Laboratory data

Task: give the experimental result for Cu (373 K).
Answer: thermal conductivity 377 W/(m K)

Q: What thermal conductivity has been measured for Co (polycrystal, 200 K)?
A: 118 W/(m K).

Task: give the experimental result for Ge15Sb29Te56 (bulk).
Answer: thermal conductivity 2 W/(m K)

Q: What thermal conductivity has been measured for Pu0.934Ga0.066 (δ, 373 K)?
A: 8.7 W/(m K).

Task: give the experimental result for HoB4 (ceramic, pressed and sintered, 22-30% porosity, converted to zero porosity, 298 K).
Answer: thermal conductivity 28 W/(m K)

Q: What thermal conductivity has been measured for Cu0.9Ni0.1 (polycrystal, 373 K)?
A: 76 W/(m K).

Q: What thermal conductivity has been measured for Be (1200 K)?
A: 79 W/(m K).

Task: give the experimental result for Nb (800 K).
Answer: thermal conductivity 61 W/(m K)

Task: give the experimental result for Si3N4 (ceramic, hot-pressed, rough typical value).
Answer: thermal conductivity 35 W/(m K)

Q: What thermal conductivity has been measured for Al2O3 (ceramic, 99.5% Al2O3 ceramic, 573 K)?
A: 16 W/(m K).

Task: give the experimental result for Al (99.75% pure, 573 K).
Answer: thermal conductivity 222 W/(m K)

Task: give the experimental result for As.
Answer: thermal conductivity 37 W/(m K)

Task: give the experimental result for Y2O3 (ceramic, colourless, oxidising atmosphere, 99% purity, 0.5-4% porosity, 1773 K).
Answer: thermal conductivity 2.1 W/(m K)

Q: What thermal conductivity has been measured for C (graphite, pyrolytic graphite, in the basal plane, 2000 K)?
A: 262 W/(m K).

Q: What thermal conductivity has been measured for BeO (ceramic, typical value, 773 K)?
A: 92 W/(m K).

Task: give the experimental result for CaMgSi2O6 (diopside, 295 K).
Answer: thermal conductivity 5.8 W/(m K)

Q: What thermal conductivity has been measured for B4C (ceramic, hot-pressed, about 95% dense, 323 K)?
A: 29 W/(m K).

Q: What thermal conductivity has been measured for Al2O3 (sapphire, approximate value)?
A: 30 W/(m K).

Q: What thermal conductivity has been measured for Nb (Im-3m, bcc, 300 K)?
A: 54 W/(m K).

Q: What thermal conductivity has been measured for Pt (200 K)?
A: 73 W/(m K).

Q: What thermal conductivity has been measured for BeO (ceramic, ceramic of 2.80 g/cm3, 573 K)?
A: 84 W/(m K).

Task: give the experimental result for LaMnO3 (298 K).
Answer: thermal conductivity 1.9 W/(m K)

Q: What thermal conductivity has been measured for Ni (873 K)?
A: 69 W/(m K).

Q: What thermal conductivity has been measured for Si3N4 (ceramic, 298 K)?
A: 13 W/(m K).

Q: What thermal conductivity has been measured for Rh (298 K)?
A: 151 W/(m K).

Task: give the experimental result for ZnS (CVD, 298 K).
Answer: thermal conductivity 17 W/(m K)

Task: give the experimental result for Ag (291 K).
Answer: thermal conductivity 406 W/(m K)

Task: give the experimental result for Al2O3 (ceramic, corundum, substrate ceramic, approximate).
Answer: thermal conductivity 29 W/(m K)

Task: give the experimental result for KF (Fm-3m, NaCl structure, 298 K).
Answer: thermal conductivity 7.1 W/(m K)

Task: give the experimental result for Al2O3 (ceramic, α, 99% alumina ceramic).
Answer: thermal conductivity 29 W/(m K)

Q: What thermal conductivity has been measured for Fe (polycrystal, Armco iron, 1073 K)?
A: 30 W/(m K).

Q: What thermal conductivity has been measured for Pt (293 K)?
A: 71 W/(m K).